compound & method & Debye temperature [K] \\
\hline
Ga (fitted to room-temperature data, calorimetric, 298 K) & experiment & 240 \\
Ga (calorimetric) & experiment & 322 \\
Li (calorimetric, 298 K) & experiment & 448 \\
Ge (Fd-3m, diamond, 80 K) & experiment & 353 \\
Ga (orthorhombic) & experiment & 317 \\
Ta (from low-temperature specific heat, critically selected value, calorimetric) & experiment & 258 \\
(Mo0.6Ru0.4)84B16 (amorphous, calorimetric) & experiment & 301 \\
NiF2 (P42/mnm, rutile, from Hill average sound velocities at room temperature, elastic, 300 K) & experiment & 461.9 \\